Laboratory data

According to lab measurements, Zr has a cohesive energy of 606 kJ/mol.

In the laboratory, Pb (formation enthalpy of monatomic gas) shows a cohesive energy of 195 kJ/mol.

In the laboratory, Au (extrapolated to the melting point) shows a cohesive energy of 364 kJ/mol.

In the laboratory, Ca (standard enthalpy of atomization, not 0 K) shows a cohesive energy of 178.2 kJ/mol.

In the laboratory, Ba (standard enthalpy of atomization) shows a cohesive energy of 177.8 kJ/mol.

In the laboratory, Rh (enthalpy of atomisation, 298 K) shows a cohesive energy of 577 kJ/mol.

According to lab measurements, Cs (enthalpy of atomization at room temperature, 298 K) has a cohesive energy of 76 kJ/mol.

In the laboratory, MoO3 (orthorhombic, atomization energy at 0 K, 0 K) shows a cohesive energy of 2136 kJ/mol.

In the laboratory, Zn (sublimation enthalpy, standard state) shows a cohesive energy of 126 kJ/mol.

According to lab measurements, LiF (atomisation enthalpy at 298 K, 298.15 K) has a cohesive energy of 854.33 kJ/mol.

In the laboratory, Fe (bcc, heat of sublimation) shows a cohesive energy of 398.5 kJ/mol.

According to lab measurements, Ni (fcc, atomization enthalpy at 298 K, 298 K) has a cohesive energy of 423.8 kJ/mol.